formula, source, work function [eV]
"Hg (polycrystal, solid, 173 K)", measured, 4.46
Ta (capacitor top electrode material), measured, 4.25
"Cu ((111) face, fcc)", measured, 4.98
Co, measured, 4.97
Sb, measured, 4.5
LaB6 (approximate), measured, 2.8
Pd ((110) face), measured, 5.07
C (diamond), measured, 5.6
Mn (recommended value), measured, 3.83
SrB6 (effective Richardson value with fitted prefactor A), measured, 2.67
"W (polycrystal, foil)", measured, 4.57
"SnO2 (film, conductive film sprayed from SnCl2 on hot Pyrex)", measured, 4.79